## KAlSiO4 (P6322, at 589 nm, kaliophilite, in the basal plane)
Experimental results
refractive index: 1.536

## Ca2B6O11(H2O)5 (at 687 nm, colemanite, middle principal value)
Experimental results
refractive index: 1.5881

## TiO2 (film, approximate, antireflection coating)
Experimental results
refractive index: 2.3

## Fe(SO4)(OH)(H2O)2 (at 589 nm, butlerite, natural, Argentina, least principal value)
Experimental results
refractive index: 1.593

## Ge (film, at 1540 nm, evaporated)
Experimental results
refractive index: 4.5

## Ba(OH)2(H2O)8 (at 589 nm)
Experimental results
refractive index: 1.502

## NiSeO4(H2O)6 (at 434 nm, tetragonal, along c)
Experimental results
refractive index: 1.5258

## Mg3Ce2(NO3)12(H2O)24 (at 486.1 nm, hexagonal, in the basal plane)
Experimental results
refractive index: 1.5346

## Si (mid-infrared, 3-5 um band)
Experimental results
refractive index: 3.4253

## NH4Cl (at 431 nm, α)
Experimental results
refractive index: 1.6613

## YOF (at 589 nm, orthorhombic)
Experimental results
refractive index: 1.76

## AlF3(H2O)3 (P4/n, at 589 nm, rosenbergite, in the basal plane)
Experimental results
refractive index: 1.427

## Si (at 630 nm)
Experimental results
refractive index: 3.879

## Mg2Al4Si5O18 (at 589 nm, cordierite, orthorhombic, middle principal value)
Experimental results
refractive index: 1.539

## PbO (Pbcm, at 589 nm, massicot, greatest principal value)
Experimental results
refractive index: 2.71

## TiO2 (I41/amd, anatase, pigment particles)
Experimental results
refractive index: 2.55

## Mg3(PO4)2(H2O)8 (P21/c, at 589 nm, bobierrite, middle principal value)
Experimental results
refractive index: 1.52

## TeO2 (orthorhombic (tellurite), greatest principal value)
Experimental results
refractive index: 2.35

## Ca2(IO3)2CrO4 (P21/c, at 589 nm, dietzeite, greatest principal value)
Experimental results
refractive index: 1.857

## ZnO (P63mc, at 589 nm, wurtzite, lower of two principal indices)
Experimental results
refractive index: 2.008

## BaCl2(H2O)2 (at 589 nm, monoclinic, least principal value, 298 K)
Experimental results
refractive index: 1.629

## SiO2 (at 589 nm, low-temperature cristobalite (tetragonal), along c)
Experimental results
refractive index: 1.484

## BaF2 (transparent range, rounded)
Experimental results
refractive index: 1.4

## CuCl (typical value)
Experimental results
refractive index: 1.97